Values from experiment

Measurements on CeO2 (at 5000 nm, cubic) yield a refractive index of 2.2. Measurements on Zn2AsO4(OH) (at 589 nm, greatest principal value) yield a refractive index of 1.773. Measurements on Fe4As2O11 (P-1, at 589 nm, angelellite, middle principal value) yield a refractive index of 2.2. Measurements on CdSiP2 (I-42d, at 632.8 nm, in the basal plane, 300 K) yield a refractive index of 3.414. Measurements on Al7(BO3)(SiO4)3O3 (at 589 nm, dumortierite, middle principal value) yield a refractive index of 1.686. Measurements on Na7(AsO4)2F(H2O)19 (at 671 nm) yield a refractive index of 1.4657. By experiment, one obtains for LaF3 (film, at 193 nm) a refractive index of 1.71. Measurements on Ca3Mn(OH)6(SO4)2(H2O)3 (at 589 nm, greatest principal value) yield a refractive index of 1.682.